Measured properties

As measured, TiC is found to have a microindentation hardness of 2850 kgf/mm². Al (10 g load, annealed, automatic loading, mean of 10) was studied experimentally, and its microindentation hardness equals 19.4 kgf/mm². GeSe3.5 (amorphous) was studied experimentally, and its microindentation hardness equals 103 kgf/mm². As measured, NbC (Fm-3m, NaCl type) is found to have a microindentation hardness of 2470 kgf/mm². As measured, ZrC (fcc, 50 g load) is found to have a microindentation hardness of 2836 kgf/mm². As measured, V3N (load 50 g) is found to have a microindentation hardness of 1900 kgf/mm². As measured, NbC (film, deposited at 550 °C) is found to have a microindentation hardness of 2300 kgf/mm². HfC (cubic (A1)) was studied experimentally, and its microindentation hardness equals 2700 kgf/mm². Mg2Si (873 K) was studied experimentally, and its microindentation hardness equals 180 kgf/mm². As measured, KCl0.39Br0.61 is found to have a microindentation hardness of 23.3 kgf/mm². As measured, Zr5Al3 is found to have a microindentation hardness of 580 kgf/mm². KCl was studied experimentally, and its microindentation hardness equals 10.2 kgf/mm². As measured, Mo (film, electrodeposited, fused phosphate-borate-chloride bath) is found to have a microindentation hardness of 186 kgf/mm². NbN0.46 (hexagonal close-packed Nb2N, 50 g load) was studied experimentally, and its microindentation hardness equals 1720 kgf/mm². As measured, MoB (β, 50 g load) is found to have a microindentation hardness of 2500 kgf/mm². BAs was studied experimentally, and its microindentation hardness equals 1900 kgf/mm². ScB2 (load 200 g) was studied experimentally, and its microindentation hardness equals 1780 kgf/mm². As measured, CuInTe2 is found to have a microindentation hardness of 210 kgf/mm². As measured, GaP (F-43m, sphalerite) is found to have a microindentation hardness of 940 kgf/mm². CuTlSe2 was studied experimentally, and its microindentation hardness equals 90 kgf/mm². Mo2C (hexagonal) was studied experimentally, and its microindentation hardness equals 1499 kgf/mm². As measured, TiB2 (hexagonal) is found to have a microindentation hardness of 3500 kgf/mm². NbC0.98 (carbide phase in Co-cemented carbide) was studied experimentally, and its microindentation hardness equals 1750 kgf/mm². As measured, NbGe2 is found to have a microindentation hardness of 745 kgf/mm².